The band gap of RuSb₂Te is 1.2 eV.

GeSbBiTe₄ (E_g = 0.2 eV) is a narrow-gap material.